Reported measurements

Measurements on C (diamond, long-wave infrared, wavenumbers below 1500 cm-1) yield a refractive index of 2.4.

By experiment, one obtains for Ca(UO2)4(AsO4)2(OH)4(H2O)6 (at 589 nm, arsenuranylite, orthorhombic mineral) a refractive index of 1.8.

Measurements on Zn4Si2O7(OH)2(H2O) (at 589 nm, hemimorphite, greatest principal value) yield a refractive index of 1.6.

Measurements on Co3(AsO4)2(H2O)8 (at 589 nm, erythrite, greatest principal value) yield a refractive index of 1.7.